Values from experiment

Researchers measured B4C (corrected for graphite impurity, 294.3 K) and found that its heat capacity is 51.65 J/(mol K).
When Ca2Fe2O5 (300 K) is measured, the heat capacity is 194 J/(mol K).
When Nb (annealed) is measured, the heat capacity is 25.3 J/(mol K).
When Al2O3(H2O) (α, 298 K) is measured, the heat capacity is 105.5 J/(mol K).
When Mn (mean over 0-100 C, 273 to 373 K) is measured, the heat capacity is 25.3 J/(mol K).
When Th (300 K) is measured, the heat capacity is 27.2 J/(mol K).
Researchers measured InP and found that its heat capacity is 48.2 J/(mol K).
Researchers measured Y2O3 (Raytran commercial grade, 300 K) and found that its heat capacity is 104 J/(mol K).
Researchers measured MgCl2(H2O)6 (solid) and found that its heat capacity is 349 J/(mol K).
Researchers measured Fe2O3 (R-3c, hematite, 298.15 K) and found that its heat capacity is 103.76 J/(mol K).
When BaCl2(H2O)2 (298 K) is measured, the heat capacity is 161.96 J/(mol K).
Researchers measured Nb3Sn (300 K) and found that its heat capacity is 100 J/(mol K).
When Zr (mean over range, 273 to 373 K) is measured, the heat capacity is 26.4 J/(mol K).
When CaCl2(H2O)2 (298 K) is measured, the heat capacity is 176 J/(mol K).
When Si (300 K) is measured, the heat capacity is 20 J/(mol K).
When Pt (fcc, 293 K) is measured, the heat capacity is 25.8 J/(mol K).
When FeO (298.15 K) is measured, the heat capacity is 52.04 J/(mol K).
When Ni (α, 298 K) is measured, the heat capacity is 26.05 J/(mol K).
When I2 (298 K) is measured, the heat capacity is 53.2 J/(mol K).
When PbF2 (orthorhombic) is measured, the heat capacity is 72.3 J/(mol K).
Researchers measured Ta (mean over the range, 273 to 373 K) and found that its heat capacity is 25.3 J/(mol K).
Researchers measured GaN (α, 300 K) and found that its heat capacity is 35.2 J/(mol K).
When Na2B4O7(H2O)5 (trigonal) is measured, the heat capacity is 384 J/(mol K).
Researchers measured Ca3Al2O6 (Pm-3m, cubic, E9_1 type, 298 K) and found that its heat capacity is 209.8 J/(mol K).